compound, source, refractive index
"LiGd(MoO4)2 (I41/a, approximate, about 2% Nd-doped laser crystal)", experimental, 1.95
"Ba2NaNb5O15 (at 532 nm, middle principal value)", experimental, 2.37
"RbH2AsO4 (at 546 nm, tetragonal, in the basal plane, 298 K)", experimental, 1.559
"NH4H2PO4 (at 1060 nm, in the basal plane)", experimental, 1.5
"LiAlFPO4 (at 589 nm, amblygonite, natural mineral)", experimental, 1.6
"TeO2 (at 589 nm, in the basal plane)", experimental, 2.274
"Si (at 3000 nm, 298 K)", experimental, 3.4324
"CuTeO3(H2O) (Pmma, at 589 nm, graemite, greatest principal value)", experimental, 2.2